Experimental results

compound & method & density [g/cm³] \\
\hline
Dy2Si2O7 (powder, type E (orthorhombic), 293 K) & experiment & 5.8 \\
Au1.98La6Ge2S14 (hexagonal, 100 K) & experiment & 5.5 \\
SrH2 (orthorhombic) & experiment & 3.3 \\
Fe3O4 (spinel, X-ray density) & experiment & 5.2 \\
RbNiF3 (P63/mmc, powder, 6H, X-ray density) & experiment & 4.7 \\
HfP (hexagonal) & experiment & 9.8 \\
Np (one of several solid forms) & experiment & 20 \\
Pt0.909Rh0.091 & experiment & 21 \\
RbSb & experiment & 4.1 \\
Cu (specific gravity, rounded to integer) & experiment & 9 \\
PtAs2 (sperrylite) & experiment & 11 \\
As2O3 (amorphous) & experiment & 3.7 \\